| formula | density [g/cm³], experimental |
|---|---|
| CaSO4 (Cmcm, anhydrite) | 3 |